Measured properties

YBa2Cu3O7 (orthorhombic 123) | measured | unit cell b = 3.892 Å
Bi5Sn | measured | unit cell a = 4.54 Å, c = 11.87 Å
Mn(NH3)6(BF4)2 (J1_1 type) | measured | unit cell a = 11.39 Å
Sm4Ga4O12 (Ia-3d, garnet) | measured | unit cell a = 12.465 Å
Pb4Sb6S13 (robinsonite, triclinic) | measured | unit cell b = 17.641 Å
Cs2PtCl6 (Fm-3m, K2PtCl6 type) | measured | unit cell a = 10.2 Å
TlHoSe2 (R-3m, α-NaFeO2 type) | measured | unit cell a = 4.17 Å, c = 23.16 Å
Fe2O3 (maghemite (γ), cubic) | measured | unit cell a = 8.347 Å
Er2Ru3Si4.6 (P4/mnc, Sc2Fe3Si5 type) | measured | unit cell a = 10.656 Å, c = 5.578 Å
Cr (bcc) | measured | unit cell a = 2.88 Å
Pr5Co19B6 (P6/mmm, 298 K) | measured | unit cell a = 5.139 Å
InI | measured | unit cell a = 4.763 Å, b = 12.781 Å, c = 4.909 Å